Values from experiment

[measured] GaAs (donor, level of paramagnetic EL2+, for As antisite-As interstitial pair (EL2)): defect level above the valence band = 0.52 eV
[measured] Si (deep donor, for Fe-Al complex): defect level above the valence band = 0.16 eV
[measured] Si (donor, interstitial Cr, substitutional Al, for Cr-Al pair): defect level above the valence band = 0.45 eV
[measured] Si (acceptor level, light-induced BO defect, negative-U, for boron-oxygen defect): defect level above the valence band = 0.26 eV
[measured] Ge (acceptor, for Cd, 300 K): defect level above the valence band = 0.06 eV
[measured] Si (donor, interstitial Fe-substitutional B pair, p-type Czochralski, for Fe-B pair): defect level above the valence band = 0.1 eV
[measured] Cs3Sb (Fm-3m, film, DO3, acceptor, approximate, for excess Sb): defect level above the valence band = 0.5 eV
[measured] GaN (film, acceptor, thermal activation energy in p-type films before irradiation, for Mg): defect level above the valence band = 0.15 eV
[measured] Si (acceptor, for Ga): defect level above the valence band = 0.0723 eV
[measured] Ge (acceptor, for Ni): defect level above the valence band = 0.23 eV
[measured] Si (hole trap, p-type, Mo in-diffused, for Mo): defect level above the valence band = 0.31 eV
[measured] Si (for Al): defect level above the valence band = 0.0685 eV
[measured] ZnO (deep acceptor, (0/-1) transition, N on O site, for N): defect level above the valence band = 1.46 eV
[measured] GaAs (acceptor, approximate, thermal activation energy, for Ge): defect level above the valence band = 0.04 eV
[measured] Si (acceptor, moderate doping, for In): defect level above the valence band = 0.16 eV
[measured] GaAs (acceptor, neutral to singly ionized (0/-), substitutional Ga site, for Co): defect level above the valence band = 0.16 eV
[measured] Ge (acceptor, substitutional, ionization energy, for B): defect level above the valence band = 0.01 eV
[measured] Si (donor, for divacancy): defect level above the valence band = 0.2 eV
[measured] ZnO (acceptor, Li on Zn site, from modelling resistivity above 400 K, for Li): defect level above the valence band = 0.86 eV
[measured] Si (hole trap, for Cu): defect level above the valence band = 0.35 eV
[measured] GaAs (acceptor, Ga site, extrapolated to 0 K, for Cr, 0 K): defect level above the valence band = 0.69 eV
[measured] Si (first acceptor level, for Zn): defect level above the valence band = 0.31 eV
[measured] GaN (acceptor, Mn 3+/2+ transition, Ga site, approximate, for Mn): defect level above the valence band = 1.8 eV
[measured] Si (0/+ transition, emission activation energy, for chromium-boron pair): defect level above the valence band = 0.28 eV
[measured] GaP (A-centre, optical threshold for holes, for Cu, 85 K): defect level above the valence band = 0.51 eV
[measured] InP (acceptor, Cr-doped during growth, for Cr): defect level above the valence band = 1 eV
[measured] GaP (donor, for O): defect level above the valence band = 1.4515 eV
[measured] SiC (R3m, 15R, acceptor, one of several inequivalent sites, for Ga): defect level above the valence band = 0.282 eV
[measured] SiC (8e+16 carriers per cm³, acceptor, for Be, 100 to 400 K): defect level above the valence band = 0.42 eV
[measured] Ge (acceptor, for Mn): defect level above the valence band = 0.42 eV
[measured] Ge (acceptor, third of three levels, for Cu): defect level above the valence band = 0.53 eV
[measured] Si (Fd-3m, diamond, shallow acceptor, for In): defect level above the valence band = 0.157 eV